Experimental results

Ag0.49Au0.51 (3d5/2, for Ag) was studied experimentally, and its core-level binding energy equals 368 eV.
As measured, Pb0.98Ga0.02Te (4f7/2, for Pb) is found to have a core-level binding energy of 137.4 eV.
Li2O (Li 1s, for Li) was studied experimentally, and its core-level binding energy equals 53 eV.
Pr (5p, for Pr) was studied experimentally, and its core-level binding energy equals 22.3 eV.
LiF (film, 1s, component of mixed surface layer on Li, LiFSI electrolyte, for F) was studied experimentally, and its core-level binding energy equals 685.1 eV.
As measured, Os (N7, for Os) is found to have a core-level binding energy of 50 eV.
CsOH (3d5/2, for Cs) was studied experimentally, and its core-level binding energy equals 724.15 eV.
As measured, Au (5s, for Au) is found to have a core-level binding energy of 107.2 eV.
Ca (2p3/2, for Ca) was studied experimentally, and its core-level binding energy equals 347 eV.
As measured, CdO (3d, for Cd) is found to have a core-level binding energy of 411.65 eV.
Ni(OH)2 (α, 2p1/2, for Ni) was studied experimentally, and its core-level binding energy equals 873.1 eV.
HfO2 (film, 1s, lattice oxygen (O-Hf) component, 500 sccm oxygen flow, for O) was studied experimentally, and its core-level binding energy equals 530.28 eV.
Fe2O3 (O 1s, referenced to adventitious C 1s at 284.6 eV, for O) was studied experimentally, and its core-level binding energy equals 530 eV.
Tm (3p3/2, for Tm) was studied experimentally, and its core-level binding energy equals 1884.5 eV.
As measured, Cu2ZnSnS4 (powder, 2p3/2, ball-milled powder, for Zn) is found to have a core-level binding energy of 1021.5 eV.
As measured, SrO (1s, bulk oxide peak, oxide grown on metal, for O) is found to have a core-level binding energy of 528.5 eV.